{"formula": "Sn (average value)", "source": "experimental", "resistivity [μΩ cm]": 11.4}
{"formula": "Zr (293 K)", "source": "experimental", "resistivity [μΩ cm]": 42.12}